Experimental results

SiO2 was studied experimentally, and its mean surface energy equals 0.3 J/m².
Cu (solid-vapour, used for boundary data at 1065 C) was studied experimentally, and its mean surface energy equals 1.7 J/m².
As measured, Pb (fcc) is found to have a mean surface energy of 0.56 J/m².
In (high temperature, near melting point) was studied experimentally, and its mean surface energy equals 0.67 J/m².
Ag (fcc, value for 0 K, 0 K) was studied experimentally, and its mean surface energy equals 1.3 J/m².
As measured, Pb (fcc, best value, extrapolated to 0 K, 0 K) is found to have a mean surface energy of 0.61 J/m².
As measured, Ag (high temperature, printed temperature unit doubtful) is found to have a mean surface energy of 1.1 J/m².
H2O (ice, 273 K) was studied experimentally, and its mean surface energy equals 0.12 J/m².
As measured, Mo (1700 K) is found to have a mean surface energy of 2.2 J/m².
As measured, TiC (face) is found to have a mean surface energy of 1.2 J/m².
MgO (surface enthalpy) was studied experimentally, and its mean surface energy equals 1.1 J/m².
SiO2 (amorphous, total surface energy (enthalpy), 296 K) was studied experimentally, and its mean surface energy equals 0.26 J/m².
Ti (in vacuum, 1873 K) was studied experimentally, and its mean surface energy equals 1.7 J/m².
TiC (in vacuum or inert gas, 1373 K) was studied experimentally, and its mean surface energy equals 1.2 J/m².
As measured, Ag (crystal-vapour) is found to have a mean surface energy of 1.1 J/m².
As measured, Cu (extrapolated to the melting point, 1357 K) is found to have a mean surface energy of 1.7 J/m².